Values from experiment

composition & method & unit cell \\
\hline
PdSb (P63/mmc, NiAs type (B8)) & experiment & a = 4.08 Å, c = 5.59 Å \\
Mn2SiS4 (orthorhombic) & experiment & b = 7.429 Å \\
Ag2Pd2Te (P4/nmm, tetragonal, PbFCl type) & experiment & a = 6.24 Å, c = 11.56 Å \\
Co (hcp) & experiment & c = 4.1 Å \\
Au2Pb (Fd-3m, C15 (Cu2Mg type)) & experiment & a = 7.91 Å \\
CaBe0.75Si1.25 (P6/mmm, powder, AlB2 type) & experiment & a = 3.934 Å, c = 4.376 Å \\
Zn2TiO4 (Fd-3m, face-centered cubic) & experiment & a = 8.46 Å \\
S (γ-S7, 163 K) & experiment & a = 9.68 Å, b = 7.641 Å, c = 9.409 Å \\
LiCo0.2Ni0.4Mn0.4O2 (R-3m, powder, layered, synthesised at 700 C, poorer crystallinity) & experiment & a = 2.87 Å, c = 14.21 Å \\
Pb4Sb6S13 (robinsonite, monoclinic) & experiment & a = 23.642 Å \\
Cu2.46Ba6In0.54Sn4S16 (cubic) & experiment & a = 14.554 Å \\
ScGaZn3O6 (R-3m, (1,3)-type) & experiment & a = 3.263 Å, c = 41.54 Å \\
HoFe10Cr2 (I4/mmm, ThMn12 type) & experiment & a = 8.392 Å, c = 4.73 Å \\
Nb2C (hexagonal) & experiment & a = 3.116 Å, c = 4.958 Å \\
BaHI (P4/nmm, PbFCl type) & experiment & a = 4.818 Å, c = 7.851 Å \\
Pb2P2S6 (monoclinic) & experiment & a = 9.402 Å, b = 7.466 Å, c = 6.612 Å \\